Experimental results

By experiment, one obtains for Al6Si2O13 (Pbam, mullite) a linear thermal expansion coefficient of 5.7 10⁻⁶/K.
By experiment, one obtains for Hf2Be21 (polycrystal, 300 to 1255 K) a linear thermal expansion coefficient of 14.8 10⁻⁶/K.
Measurements on Cu (oxygen-free, 99.95% Cu, 298 to 473 K) yield a linear thermal expansion coefficient of 17.2 10⁻⁶/K.
Measurements on MgAl2O4 (spinel, 313 K) yield a linear thermal expansion coefficient of 5.93 10⁻⁶/K.
By experiment, one obtains for SiC (CVD material, 298 K) a linear thermal expansion coefficient of 2.4 10⁻⁶/K.
Measurements on NbSi2 (298 K) yield a linear thermal expansion coefficient of 8.4 10⁻⁶/K.
By experiment, one obtains for TiN (293 to 1273 K) a linear thermal expansion coefficient of 7.5 10⁻⁶/K.
By experiment, one obtains for Re (293 to 1273 K) a linear thermal expansion coefficient of 6.8 10⁻⁶/K.